Measured properties

Researchers measured As (gray metallic form) and found that its density is 5.7 g/cm³.
Researchers measured Mg2SiO4 (polycrystal, forsterite, nonporous synthetic aggregate, 298 K) and found that its density is 3.2 g/cm³.
Researchers measured Ce (fcc, 293 K) and found that its density is 6.9 g/cm³.
When Mo (rounded value, 298 K) is measured, the density is 10 g/cm³.
Researchers measured NaAlSi3O8 (analbite, triclinic, 298 K) and found that its density is 2.6 g/cm³.
When Be (P63/mmc, hcp) is measured, the density is 1.8 g/cm³.
When Sc(H2O)2(BP2O8)(H2O) (hexagonal, calculated from X-ray cell) is measured, the density is 2.4 g/cm³.
When CaSiO3 (wollastonite (triclinic)) is measured, the density is 2.9 g/cm³.